Experimental results

compound, source, refractive index
"Li2S2O6(H2O) (at 589 nm, middle principal value)", lab-measured, 1.6